Experimental results

formula, source, Curie temperature [K]
Mn0.55Al0.45 (approximate), experimental, 653
"Fe2Cr0.95Mn0.05Al (simple cubic, disordered)", experimental, 373
"Mg1.2Fe1.6Ti0.2O4 (Fd-3m, polycrystal, spinel, slowly cooled)", experimental, 530
HoCo3B2 (approximate), experimental, 10
"PtMnSn (F-43m, C1b)", experimental, 330
"YFe2 (Fd-3m, MgCu2 type)", experimental, 533
La0.625Ca0.375MnO3, experimental, 270
"La1.2Sr1.5Ca0.3Mn1.99Cu0.01O7 (I4/mmm, ceramic, Sr3Ti2O7 type, 3D ferromagnetic ordering, zero field cooled)", experimental, 44
MgFe2O4, experimental, 713
Fe70Pt10B20 (amorphous), experimental, 753
Nd0.2Gd0.3Sr0.395Ba0.105CoO3 (rhombohedral perovskite), experimental, 181
"MnFe2O4 (Fd-3m, film, spinel, epitaxial on MgO, alternating-target laser ablation, inversion 35%)", experimental, 475
Fe0.9235Si0.0765, experimental, 1008
Fe2O3 (maghemite), experimental, 880
"GdFe1.6Mn0.4 (Fd-3m, powder, C15 (MgCu2 type))", experimental, 670
Rh2MnGe, experimental, 450